Laboratory data

ZnO (interstitial (nonaligned) Ag, ion implanted, for Ag, along c, 1123 to 1323 K) by measurement -> activation energy of diffusion 1.55 eV